Values from experiment

composition & method & linear thermal expansion coefficient [10⁻⁶/K] \\
\hline
Al2O3 (sapphire, Ti-doped laser crystal) & experiment & 5 \\
Cu (polycrystal, fire-refined tough pitch copper, 99.88% Cu, 293 to 573 K) & experiment & 17.7 \\
HfMgMo1.5W1.5O12 (along a) & experiment & -6.78 \\
Na2.5Zr2Si1.5P1.5O12 (ceramic, NaSICON, 298 to 1073 K) & experiment & 5.79 \\
Y (1200 K) & experiment & 12.8 \\
Cu0.893Ni0.107 & experiment & 16 \\
SiO2 (amorphous, approximate) & experiment & 0.5 \\
C (P63/mmc, graphite, along a, 300 K) & experiment & -1 \\
Bi2Pt (α, 500 K) & experiment & 13.1 \\
SiO2 (α quartz, 298 to 848 K) & experiment & 22.2 \\
Ho5Co6Sn18 (I41/acd, polycrystal, Tb5Rh6Sn18 type, along a, 295 to 583 K) & experiment & 10.2 \\
MgO (Fm-3m, polycrystal, periclase, 293 to 1273 K) & experiment & 14 \\
Al (conductor-grade aluminium wire) & experiment & 23 \\
Si3N4 (ceramic, typical value) & experiment & 3 \\
Pa (body-centred tetragonal, 298 K) & experiment & 9.7 \\
Cd (along c, 253 to 293 K) & experiment & 54.3 \\
Pr2(Ni0.75Cu0.25)0.95Ga0.05O4 (I4/mmm, K2NiF4 type, may include chemical expansion, along c, 298 to 1284 K) & experiment & 16.1 \\
CaMg0.93Fe0.07SiO4 (monticellite, Pbnm setting, along c, 298 to 1068 K) & experiment & 11.3 \\
Nb2SnC (211 MAX phase, along c) & experiment & 14.5 \\
CeO2 (Fm-3m, fluorite, 293 to 1473 K) & experiment & 12.68 \\
VN (cubic) & experiment & 8.1 \\
YBa2Cu3O7 (nominal oxygen content, along c, 298 to 873 K) & experiment & 25 \\
Nb2SnC (polycrystal, 211 MAX phase) & experiment & 7.8 \\
KBr (Fm-3m, rock-salt) & experiment & 42 \\
ZrSiO4 (I41/amd, zircon, 293 to 1273 K) & experiment & 4 \\
LaCrO3 (orthorhombic perovskite, 298 to 513 K) & experiment & 6.7 \\
Al0.8Ga0.2PO4 (low cristobalite, orthorhombic, mean below transition to cubic phase, along c) & experiment & 35.4 \\
Cr (Im-3m, A2 (bcc), 273 to 373 K) & experiment & 6.6 \\
SiC (ceramic, sintered, 273 to 1273 K) & experiment & 4.3 \\
C (Fd-3m, diamond, from polynomial fit to data, 273 K) & experiment & 0.87 \\
Pu (193 K) & experiment & 40.72 \\
La2Zr2O7 (Fd-3m, pyrochlore, 293 to 1273 K) & experiment & 9.1 \\